Q: What refractive index has been measured for AgI (at 589 nm, iodyrite (hexagonal), anisotropic crystal)?
A: 2.2.

Q: What refractive index has been measured for PbBr2 (at 589 nm, least principal value)?
A: 2.4.

Q: What refractive index has been measured for KMgCl3(H2O)6 (at 589 nm, carnallite, single listed index)?
A: 1.5.

Task: give the experimental result for GaSb (F-43m, zincblende, at the bandgap wavelength).
Answer: refractive index 3.8

Q: What refractive index has been measured for CdS (at 1150 nm, hexagonal 6mm, along c)?
A: 2.3.

Task: give the experimental result for ZnSe (at 10600 nm, cubic).
Answer: refractive index 2.4

Q: What refractive index has been measured for (NH4)2(UO2)(NO3)4(H2O)2 (at 589 nm, greatest principal value)?
A: 1.6.

Task: give the experimental result for AgNO3 (Pbca, at 589 nm, orthorhombic, greatest principal value).
Answer: refractive index 1.8

Q: What refractive index has been measured for Mn2GeO4 (Pbam, high-pressure form, orthorhombic, mean index)?
A: 2.

Task: give the experimental result for BAsO4 (at 589 nm, tetragonal, greatest principal value).
Answer: refractive index 1.7

Q: What refractive index has been measured for NH4Rh(SO4)2(H2O)12 (at 589 nm)?
A: 1.5.

Q: What refractive index has been measured for HgGa2S4 (at 1076 nm, in the basal plane)?
A: 2.5.

Q: What refractive index has been measured for Al2(SO4)3(H2O)18 (at 589 nm, alunogen, greatest principal value)?
A: 1.5.

Task: give the experimental result for InP (at 193.7 nm).
Answer: refractive index 1.5

Q: What refractive index has been measured for GaN (at 380 nm)?
A: 2.7.

Task: give the experimental result for FeWO4 (P2/c, at 671 nm, ferberite, middle principal value).
Answer: refractive index 2.3

Q: What refractive index has been measured for SiO2 (amorphous, at 431 nm)?
A: 1.5.

Task: give the experimental result for BN (hexagonal, about 540-590 nm where possible, in the basal plane).
Answer: refractive index 2.2

Q: What refractive index has been measured for Ca2SiO4 (at 589 nm, monoclinic, greatest principal value)?
A: 1.7.

Q: What refractive index has been measured for Ca3SiO5 (at 589 nm, alite, least principal value)?
A: 1.7.

Task: give the experimental result for Zr (film, at 633 nm, sputtered 300 nm film).
Answer: refractive index 2.1

Q: What refractive index has been measured for Fe2(TeO3)2(SO4)(H2O)3 (Pnma, at 589 nm, poughite, middle principal value)?
A: 2.

Task: give the experimental result for H1.07Ti1.73O3.95(H2O)0.5 (powder, at 589 nm, layered titanate, 293 K).
Answer: refractive index 2.3

Task: give the experimental result for Na3Mg(PO4)(CO3) (at 589 nm, bradleyite, least principal value).
Answer: refractive index 1.5

Task: give the experimental result for FeSO4(H2O)7 (P21/c, at 589 nm, melanterite, synthetic, middle principal value).
Answer: refractive index 1.5

Q: What refractive index has been measured for Sb2O3 (film, at 500 nm)?
A: 2.1.

Task: give the experimental result for Pb7Ca2Al12Si36O99(H2O)32 (Amm2, at 589 nm, maricopaite, greatest principal value).
Answer: refractive index 1.6

Task: give the experimental result for AlO(OH) (at 589 nm, diaspore (α), anisotropic crystal).
Answer: refractive index 1.7

Q: What refractive index has been measured for CdSe?
A: 2.8.

Q: What refractive index has been measured for Zn2PO4(OH) (at 589 nm, tarbuttite, middle principal value)?
A: 1.7.

Task: give the experimental result for KNO3 (at 768 nm, greatest principal value).
Answer: refractive index 1.5

Q: What refractive index has been measured for Y3Al5O12 (at 1060 nm, Nd-doped laser crystal)?
A: 1.8.